LiNbO3 (at 632.8 nm, r13, unclamped, congruent, 298 K) by measurement -> Pockels coefficient 9.7 pm/V
GaAs (at 10600 nm, r41, unclamped) by measurement -> Pockels coefficient 1.51 pm/V